{"formula": "SiC (ceramic, engineering ceramic)", "source": "lab-measured", "linear thermal expansion coefficient [10⁻⁶/K]": 4.3}
{"formula": "ThO2 (Fm-3m, fluorite)", "source": "lab-measured", "linear thermal expansion coefficient [10⁻⁶/K]": 9.4}